- S: unit cell (experimental) a = 10.46 Å, b = 12.87 Å, c = 24.49 Å
- Na9Sm(Si2Se6)2 (monoclinic, 173 K): unit cell (experimental) a = 7.011 Å, b = 12.098 Å, c = 7.916 Å
- SrAl3(PO4)2(OH)5(H2O) (R-3m, goyazite): unit cell (experimental) a = 7.021 Å, c = 16.505 Å
- Tm(NO3)3(H2O)3 (R-3): unit cell (experimental) a = 11.783 Å, c = 10.964 Å